Experimental results

[measured] HgS (α (cinnabar)): density = 8.187 g/cm³
[measured] Gd3Sc2Ga3O12 (Ia-3d, garnet, Cr and Nd co-doped laser crystal): density = 6.44 g/cm³
[measured] Cu2S (high-digenite, cubic (I), 738 K): density = 5.633 g/cm³
[measured] Mo (heavily worked): density = 10.3 g/cm³